According to lab measurements, Mg7SiB2N8 (orthorhombic high-pressure modification, calculated from lattice parameters) has a density of 2.89 g/cm³.
In the laboratory, Pb9Sb8S21 (C2/c) shows a density of 6.03 g/cm³.
In the laboratory, Sc2S3 (powder, orthorhombic) shows a density of 2.96 g/cm³.
According to lab measurements, Mg(OH)2 (P-3m1, brucite, calculated from X-ray cell) has a density of 2.4 g/cm³.
According to lab measurements, Ca5(PO4)3Cl (P63/m, chlorapatite, from X-ray cell) has a density of 3.185 g/cm³.
In the laboratory, PbMoO4 (wulfenite) shows a density of 6.78 g/cm³.
In the laboratory, VB2 shows a density of 5.1 g/cm³.
According to lab measurements, Co (α, hexagonal) has a density of 8.9 g/cm³.
According to lab measurements, Sb2Te3 (387 K) has a density of 6.403 g/cm³.
In the laboratory, FeTa2O6 (P42/mnm, tapiolite) shows a density of 8.17 g/cm³.
According to lab measurements, Ti2SnC (P63/mmc, theoretical density from lattice parameters) has a density of 6.4 g/cm³.
According to lab measurements, NaCa3UO2SO4(CO3)3F(H2O)10 (schroeckingerite) has a density of 2.55 g/cm³.
According to lab measurements, Cu2SiTe3 (X-ray density from lattice parameters) has a density of 5.69 g/cm³.
According to lab measurements, Cu2Se (α, cubic) has a density of 7.1 g/cm³.
In the laboratory, MgO (theoretical (full) density) shows a density of 3.58 g/cm³.
In the laboratory, ZnTiO3 (298 K) shows a density of 5.12 g/cm³.
In the laboratory, HgI2 (Cmc21, β) shows a density of 6.09 g/cm³.
In the laboratory, Cu2S (99.8% pure, 295.55 K) shows a density of 5.76 g/cm³.
According to lab measurements, K0.91Na0.065Ca0.025Al1.025Si2.975O8 (sanidine, sanidinized natural orthoclase, homogeneous) has a density of 2.559 g/cm³.
According to lab measurements, BeF2 (amorphous, vitreous) has a density of 2 g/cm³.
According to lab measurements, U3V2O14(H2O)6 (ferghanite) has a density of 3.3 g/cm³.
According to lab measurements, Ho (P63/mmc, hcp, 298 K) has a density of 8.799 g/cm³.
According to lab measurements, MnF2 (P42/mnm, rutile, 298 K) has a density of 3.922 g/cm³.
According to lab measurements, TiB2 (particulate, typical value) has a density of 4.5 g/cm³.
In the laboratory, ThCl4 (tetragonal) shows a density of 4.6 g/cm³.
According to lab measurements, HgTl2SnSe4 (tetragonal) has a density of 7.7871 g/cm³.
In the laboratory, BaCN2 (orthorhombic, Pn21a or Pnma, X-ray density) shows a density of 3.11 g/cm³.
According to lab measurements, U (Im-3m, γ, bcc, 1078 K) has a density of 17.91 g/cm³.
According to lab measurements, PuAs (fcc) has a density of 10.39 g/cm³.
According to lab measurements, Na4B10O17(H2O)7 (P-1, ezcurrite, calculated from lattice constants) has a density of 2.049 g/cm³.
In the laboratory, SiC (essentially the same for all polytypes) shows a density of 3.217 g/cm³.
According to lab measurements, Mn5O8 (293 K) has a density of 4.85 g/cm³.